Experimental results

composition & method & unit cell \\
\hline
Al2O3 (hexagonal, 298 K) & experiment & a = 4.758 Å, c = 12.991 Å \\
Fe(OH)3 (bernalite) & experiment & a = 7.544 Å, b = 7.56 Å, c = 7.558 Å \\
CuS (hexagonal) & experiment & a = 3.8 Å, c = 16.43 Å \\
Bi (R-3m) & experiment & a = 4.56 Å, c = 11.87 Å \\
Gd2Ni17 & experiment & a = 8.431 Å, c = 8.049 Å \\
Ni44.6Mn29.1Ga20.1Co6.2 (orthorhombic nonmodulated martensite, 298 K) & experiment & a = 6.58 Å, b = 5.52 Å, c = 5.51 Å \\
ZnV2O6 (powder, monoclinic) & experiment & a = 9.223 Å, b = 3.511 Å, c = 6.552 Å \\
TbCo12B6 (R-3m, SrNi12B6 type, 298 K) & experiment & c = 7.453 Å \\
MnGa6S10 (orthorhombically distorted wurtzite superstructure, wurtzite-type subcell, not full supercell) & experiment & a = 3.77 Å, b = 6.43 Å, c = 6.12 Å \\
SiC (hexagonal polytype, 293 K) & experiment & a = 3.086 Å \\
Ni53Mn12.5Fe12.5Ga22 (14M (7R) monoclinic martensite, 300 K) & experiment & a = 4.25 Å, b = 2.721 Å, c = 29.34 Å \\
Ag2CdGeS4 (orthorhombic, Pmn2_1) & experiment & c = 6.593 Å \\
CuH2SiO4 & experiment & a = 14.69 Å, c = 7.85 Å \\
Mg3Si2O5(OH)4 (P31m, lizardite) & experiment & a = 5.325 Å, c = 7.259 Å \\
Al(NO3)3(H2O)9 & experiment & a = 10.86 Å, b = 9.59 Å, c = 13.83 Å \\
La0.5Sr0.5Co0.5Al0.3Fe0.2O2.69 (Pm-3m, ceramic, cubic perovskite, slow cooled) & experiment & a = 3.827 Å \\